compound, source, piezoelectric coefficient d33 [pC/N]
"PbZr0.55Ti0.45O3 (ceramic, perovskite, morphotropic phase boundary)", measured, 130
"Pb(Zn0.3067Nb0.6133Ti0.08)O3 (poled along [111], along [111], 298 K)", measured, 84
"K0.8Na0.2NbO3 (poled along [001]C, along [001], 298 K)", measured, 104.2
"Pb0.965Sr0.035(Sc0.5Nb0.5)0.08(Mg0.3333Nb0.6667)0.16(Ni0.3333Nb0.6667)0.26Zr0.135Ti0.365O3 (ceramic, perovskite, poled ceramic)", measured, 940
"Na0.5K0.5NbO3 (ceramic, poled)", measured, 80
"BaTiO3 (ceramic, poled)", measured, 150
"GaN (polycrystal, on Si substrate)", measured, 2.6
"CaBi4Ti4O15 (ceramic, bismuth layer-structured, m=4, poled ceramic, 298 K)", measured, 13.9